composition & method & Debye temperature [K] \\
\hline
W (Debye fit where cv is half the Dulong-Petit value, calorimetric) & experiment & 310 \\
YNi4B (low-temperature value, T < 12 K, calorimetric) & experiment & 458 \\
TiN (Fm-3m, rock-salt (B1)) & experiment & 636 \\
C (diamond, low-temperature limit, near 0 K, calorimetric) & experiment & 2230 \\
Nb55Rh45 (amorphous, metallic glass) & experiment & 273 \\
Ge (Fd-3m, diamond, 297 K) & experiment & 290 \\
KI (Fm-3m, NaCl structure, from elastic constants, zero pressure, elastic) & experiment & 125.4 \\
KCl (from elastic constants extrapolated to 0 K, elastic) & experiment & 246 \\